Measured properties

Task: give the experimental result for S (rhombic (S8), 368.55 K).
Answer: density 2.04 g/cm³

Task: give the experimental result for SbBi (specific gravity of Bi-Sb alloy, 284.15 K).
Answer: density 8.392 g/cm³

Q: What density has been measured for Te (trigonal, 298 K)?
A: 6.24 g/cm³.

Q: What density has been measured for N2H5Br (monoclinic)?
A: 2.3 g/cm³.

Q: What density has been measured for PbCO3 (Pnma, cerussite (aragonite type), calculated from X-ray cell)?
A: 6.582 g/cm³.

Q: What density has been measured for UN2 (pseudo-face-centred cubic)?
A: 11.73 g/cm³.

Q: What density has been measured for SiO2 (amorphous, film, deposited from SiH4 + O2 at 450 C, contains H)?
A: 2.1 g/cm³.

Task: give the experimental result for K2CrO4 (tarapacaite, 291 K).
Answer: density 2.732 g/cm³